## K2ZrF6 (orthorhombic)
Experimental results
unit cell: a = 6.58 Å, b = 11.42 Å, c = 6.94 Å

## GdRh (Pm-3m, CsCl type)
Experimental results
unit cell: a = 3.44 Å

## NdFe11TiN (I4/mmm, polycrystal, melt-spun then nitrided, nominal N content)
Experimental results
unit cell: a = 8.64 Å, c = 4.84 Å

## AlO2H (orthorhombic)
Experimental results
unit cell: a = 4.41 Å, b = 9.41 Å, c = 2.85 Å

## YbFeO3 (powder, orthorhombic perovskite, Pbnm setting)
Experimental results
unit cell: a = 5.24 Å, b = 5.57 Å, c = 7.58 Å

## Rb0.3MoO3 (blue bronze)
Experimental results
unit cell: a = 18.64 Å, b = 7.55 Å, c = 10.09 Å

## LiIn (Fd-3m, B32)
Experimental results
unit cell: a = 6.8 Å

## Na2Cu(CO3)2(H2O)3 (chalconatronite)
Experimental results
unit cell: a = 13.72 Å, b = 6.12 Å, c = 9.7 Å